InSb (for Zn) by measurement -> activation energy of diffusion 0.86 eV
Ta (bcc, dilute limit, for D) by measurement -> activation energy of diffusion 0.15 eV
TiAl (γ, for Al) by measurement -> activation energy of diffusion 3.7 eV
K0.61Na0.39AlSi3O8 (sanidine, diffusion normal to (001), for Sr, 998 to 1348 K) by measurement -> activation energy of diffusion 4.7 eV
NaCl (extrinsic range, doped with 27 ppm molar SrCl2, for Na) by measurement -> activation energy of diffusion 0.72 eV
Ge (for Ge, 1039 to 1201 K) by measurement -> activation energy of diffusion 3 eV
AgCl (for Cd, 623 to 673 K) by measurement -> activation energy of diffusion 1.4 eV
Si (neutral vacancy component, for Al) by measurement -> activation energy of diffusion 3.4 eV
GaAs (for Cu, 373 to 873 K) by measurement -> activation energy of diffusion 0.52 eV
Cu (dilute, for Si) by measurement -> activation energy of diffusion 1.7 eV
Si (singly negative vacancy component, for Sb) by measurement -> activation energy of diffusion 4 eV
Si (self-diffusion, single Arrhenius fit, for Si) by measurement -> activation energy of diffusion 4.7 eV
Bi2O3 (powder, in air, for Bi, 993 to 1053 K) by measurement -> activation energy of diffusion 2 eV
Cu (fcc, for H, 720 to 1200 K) by measurement -> activation energy of diffusion 0.4 eV
KBr (thermal anneal, no irradiation, for Al, 673 to 883 K) by measurement -> activation energy of diffusion 1 eV
Ge (Fd-3m, diamond, for Ge) by measurement -> activation energy of diffusion 3.1 eV